Reported measurements

According to lab measurements, Fe0.942Si0.058 (for Fe, 1240 to 1689 K) has a diffusion prefactor D0 of 0.44 cm²/s.
In the laboratory, KAlSi3O8 (K-feldspar, for Sr) shows a diffusion prefactor D0 of 0.006 cm²/s.
According to lab measurements, Al (for Mg) has a diffusion prefactor D0 of 0.0623 cm²/s.
According to lab measurements, Si (for P, 1173 to 1473 K) has a diffusion prefactor D0 of 3.85 cm²/s.